{"formula": "Ho (P63/mmc, hcp)", "source": "measured", "linear thermal expansion coefficient [10⁻⁶/K]": 11}
{"formula": "SiO2 (low cristobalite, 273 to 393 K)", "source": "measured", "linear thermal expansion coefficient [10⁻⁶/K]": 22}
{"formula": "Ca(PO3)2 (polyphosphate)", "source": "measured", "linear thermal expansion coefficient [10⁻⁶/K]": 10}
{"formula": "MnO (273 to 973 K)", "source": "measured", "linear thermal expansion coefficient [10⁻⁶/K]": 14}
{"formula": "Te (along c, 350 K)", "source": "measured", "linear thermal expansion coefficient [10⁻⁶/K]": -1.7}
{"formula": "InP (800 K)", "source": "measured", "linear thermal expansion coefficient [10⁻⁶/K]": 5.9}
{"formula": "Ni3N (hexagonal)", "source": "measured", "linear thermal expansion coefficient [10⁻⁶/K]": 13}
{"formula": "Mg (hexagonal, in the basal plane, 293 to 373 K)", "source": "measured", "linear thermal expansion coefficient [10⁻⁶/K]": 26}
{"formula": "SiC (P63mc, 6H, along c, 298 K)", "source": "measured", "linear thermal expansion coefficient [10⁻⁶/K]": 2.9}
{"formula": "CsCl (73 K)", "source": "measured", "linear thermal expansion coefficient [10⁻⁶/K]": 31}
{"formula": "SiC (ceramic, pressureless sintered with additives (SSiC), 293 to 1273 K)", "source": "measured", "linear thermal expansion coefficient [10⁻⁶/K]": 5.2}
{"formula": "Y2(WO4)3 (orthorhombic, along c, 15 to 1073 K)", "source": "measured", "linear thermal expansion coefficient [10⁻⁶/K]": -8}
{"formula": "AgCl (rocksalt)", "source": "measured", "linear thermal expansion coefficient [10⁻⁶/K]": 32}
{"formula": "Fe (ingot iron, 99.9+% purity, 273 to 373 K)", "source": "measured", "linear thermal expansion coefficient [10⁻⁶/K]": 12}
{"formula": "Al2O3 (ceramic, 99% pure sintered alumina, 298 to 1273 K)", "source": "measured", "linear thermal expansion coefficient [10⁻⁶/K]": 9.2}
{"formula": "Np", "source": "measured", "linear thermal expansion coefficient [10⁻⁶/K]": 28}
{"formula": "Mn (300 K)", "source": "measured", "linear thermal expansion coefficient [10⁻⁶/K]": 22}
{"formula": "CeO2 (Fm-3m, fluorite, 298 to 1173 K)", "source": "measured", "linear thermal expansion coefficient [10⁻⁶/K]": 12}
{"formula": "ZnO (P63mc, wurtzite, approximate, along a, 300 K)", "source": "measured", "linear thermal expansion coefficient [10⁻⁶/K]": 4.7}
{"formula": "Zr (873 K)", "source": "measured", "linear thermal expansion coefficient [10⁻⁶/K]": 6.1}
{"formula": "Sc (in the basal plane, 293 K)", "source": "measured", "linear thermal expansion coefficient [10⁻⁶/K]": 8}
{"formula": "MgF2 (at 273 or 293 K, along c)", "source": "measured", "linear thermal expansion coefficient [10⁻⁶/K]": 14}
{"formula": "Cu (1173 K)", "source": "measured", "linear thermal expansion coefficient [10⁻⁶/K]": 22}
{"formula": "Ti (α (hexagonal))", "source": "measured", "linear thermal expansion coefficient [10⁻⁶/K]": 8.6}